Experiments find that Fe (273 K) has a magnetic anisotropy constant of 0.048 MJ/m³.

Experiment gives TbMn2Si2 (K1) a magnetic anisotropy constant of 22 MJ/m³.

Experiment gives Fe2O3 (R-3c, hematite (α, corundum type)) a magnetic anisotropy constant of 0.009 MJ/m³.

Experiment gives Fe3B (tetragonal, 298 K) a magnetic anisotropy constant of -0.32 MJ/m³.

Experiments find that MgFe2O4 (K1, typical value) has a magnetic anisotropy constant of -0.004 MJ/m³.

Experiment gives Fe0.208Co0.148Ni0.644 (K1; composition converted from mass %, 671 K) a magnetic anisotropy constant of -0.0003 MJ/m³.

Experiment gives Co0.4Ni0.6 (293 K) a magnetic anisotropy constant of -0.011 MJ/m³.

Experiment gives Mg0.50Fe2.50O4 (K1, 88 K) a magnetic anisotropy constant of -0.006 MJ/m³.

Experiments find that Er3Fe5O12 (Ia-3d, garnet, K1, 77 K) has a magnetic anisotropy constant of 0.0036 MJ/m³.

Experiment gives Co0.81Cr0.19 (P63/mmc, film, hcp, K1, sputtered, 200 nm thick, on Ge/SiO2/Si, 298 K) a magnetic anisotropy constant of 0.13 MJ/m³.

Experiment gives Gd0.987Dy0.013 (hexagonal, K1; composition given as 1.3 wt% Dy, 180 K) a magnetic anisotropy constant of -0.19 MJ/m³.

Experiment gives Li0.013Fe2.966O4 (K1, 290 K) a magnetic anisotropy constant of -0.011 MJ/m³.

Experiments find that YCo5 (total uniaxial anisotropy energy) has a magnetic anisotropy constant of 7 MJ/m³.

Experiments find that Co0.5Ni0.5 (K1; composition in %, 293 K) has a magnetic anisotropy constant of -0.011 MJ/m³.

Experiments find that Fe3O4 (K1, typical value) has a magnetic anisotropy constant of -0.012 MJ/m³.

Experiments find that Co (uniaxial Ku1, 293 K) has a magnetic anisotropy constant of 0.43 MJ/m³.